Laboratory data

## TiO2 (P42/mnm, rutile, polarised [010], from elastic constants and density, along [100])
Measured results
transverse speed of sound: 6760 m/s

## Sn (approximate typical value, 298 K)
Measured results
transverse speed of sound: 1600 m/s

## Zr (hexagonal, 298 K)
Measured results
transverse speed of sound: 2250 m/s

## Zn4Si2O7(OH)2(H2O) (hemimorphite, single observed shear mode, near b-c plane; along = direction cosines, along [0.005,-0.508,0.862], 298 K)
Measured results
transverse speed of sound: 3190 m/s

## Zn4Si2O7(OH)2(H2O) (hemimorphite, single observed shear mode, near b-c plane; along = direction cosines, along [-0.008,1.000,0.006], 298 K)
Measured results
transverse speed of sound: 2170 m/s

## CoSbS
Measured results
transverse speed of sound: 3540 m/s

## Ta (isotropic, derived from tabulated elastic moduli)
Measured results
transverse speed of sound: 2090 m/s

## TiB2 (ceramic, about 1% porous)
Measured results
transverse speed of sound: 7300 m/s